Measured properties

PbTe (298 K) by measurement -> standard entropy 110.5 J/(mol K)
Pd (298 K) by measurement -> standard entropy 37.91 J/(mol K)
HgS (F-43m, β (metacinnabar, zincblende), 298 K) by measurement -> standard entropy 83.3 J/(mol K)
SnTe (Fm-3m, B1, 298 K) by measurement -> standard entropy 101 J/(mol K)
FeCO3 (siderite, 298.15 K) by measurement -> standard entropy 95.47 J/(mol K)
SiC (hexagonal, alpha, 298.15 K) by measurement -> standard entropy 16.48 J/(mol K)
Cu (298 K) by measurement -> standard entropy 33.14 J/(mol K)
NaAlSi3O8 (albite, 298.15 K) by measurement -> standard entropy 207.4 J/(mol K)
BaSiO3 (orthorhombic) by measurement -> standard entropy 110 J/(mol K)
Fe1.04Se (β, 298 K) by measurement -> standard entropy 72.1 J/(mol K)
Sc2O3 (cubic, 298 K) by measurement -> standard entropy 77 J/(mol K)
Fe3O4 (spinel, 298 K) by measurement -> standard entropy 151 J/(mol K)
Na2UO4 (298 K) by measurement -> standard entropy 166 J/(mol K)
K4Fe(CN)6(H2O)3 (298.15 K) by measurement -> standard entropy 593.8 J/(mol K)
SiO2 (α-quartz, 298.15 K) by measurement -> standard entropy 41.46 J/(mol K)
Zn2TiO4 (298 K) by measurement -> standard entropy 144.77 J/(mol K)
Sn (298.15 K) by measurement -> standard entropy 51.46 J/(mol K)
CuS (covellite, 298.15 K) by measurement -> standard entropy 67.4 J/(mol K)
NH4I (cubic, 298 K) by measurement -> standard entropy 117 J/(mol K)
K4Fe(CN)6 (298 K) by measurement -> standard entropy 418.8 J/(mol K)
Ca2Al2FeSi3O12(OH) (P21/m, epidote, 298 K) by measurement -> standard entropy 328.9 J/(mol K)
Ca(NO3)2(H2O)3 (298 K) by measurement -> standard entropy 319.2 J/(mol K)
FeS (α, 298 K) by measurement -> standard entropy 60.3 J/(mol K)
NiSO4(H2O)7 (298 K) by measurement -> standard entropy 378.9 J/(mol K)
Li (Im-3m, bcc, 298 K) by measurement -> standard entropy 29.12 J/(mol K)
CdFe2O4 (298 K) by measurement -> standard entropy 168 J/(mol K)
CsClO3 (298.15 K) by measurement -> standard entropy 151.6 J/(mol K)
Ag2O (298 K) by measurement -> standard entropy 121 J/(mol K)
ThOS (P4/nmm, PbFCl type, 298.15 K) by measurement -> standard entropy 76.34 J/(mol K)
Mn(OH)2 (amorphous, precipitate, 298 K) by measurement -> standard entropy 99.2 J/(mol K)
LiOH(H2O) by measurement -> standard entropy 71 J/(mol K)
Cd(OH)2 (298 K) by measurement -> standard entropy 96.2 J/(mol K)